compound	refractive index (measured)
Zn5CaFe2(AsO4)6(H2O)14 (at 589 nm, fahleite, least principal value)	1.6
KAlSi2O6 (at 589 nm, leucite, natural crystals in volcanic rock, weakly birefringent, mean index)	1.5
C (Fd-3m, diamond, approximate)	2.4
Zn3(PO4)2(H2O)4 (P-1, at 589 nm, parahopeite, middle principal value)	1.6
CaF2 (Eu-doped scintillator)	1.4
ZnO (film, at 550 nm, sputtered film)	2.1
YAlO3 (middle principal value)	1.9
SiC (at 589 nm, in the basal plane, 298 K)	2.7
BaF2 (at 1064 nm)	1.5
V (at 9000 nm, bulk sample)	8.1
KTa0.65Nb0.35O3 (at 632.8 nm, perovskite, 285 to 310 K)	2.3
ZnS (at 11000 nm)	2.2
Al (at 413.3 nm)	0.52
Mg7Si8O22F2 (at 589 nm, middle principal value)	1.6
LiNbO3 (at 633 nm, along 35° y)	2.2
SiC (at 589 nm, along c)	2.7
CdS (P63mc, at 589 nm, greenockite, along c, 293 K)	2.5
CaSiO3 (P-1, at 589 nm, wollastonite-1A, pure compound, middle principal value)	1.6
Na2AlSi3O8(OH) (at 589 nm, ussingite, single tabulated index)	1.5
(NH4)3B15O20(OH)8(H2O)4 (C2/c, at 589 nm, ammonioborite, middle principal value)	1.5
K2SO4 (at 656 nm, greatest principal value)	1.5
Al2SiO5 (at 589 nm, andalusite, natural, 2.8% of Al replaced by Mn, Fe, Ti, least principal value)	1.6
InSb (at 182 nm, 298 K)	1.1
As2Se3 (amorphous, at 1550 nm, approximate value)	2.8